Measured properties

- Fe73Al27 (Pm-3m, B2, for Mn): activation energy of diffusion (measured) 234 kJ/mol
- Fe (Im-3m, polycrystal, α and δ, fit to combined α and δ data, for Mn): activation energy of diffusion (measured) 224.6 kJ/mol
- CoCrFeMnNi (for Cr): activation energy of diffusion (measured) 292.9 kJ/mol
- Na (for In, 293 to 363 K): activation energy of diffusion (measured) 48.7 kJ/mol